Some typical values of the band gap are 0.5 eV for CuCrSnSe₄, 0.4 eV for CrSiTe₃, 0 eV for Cr₂N and 0 eV for K₂Cr₃As₃.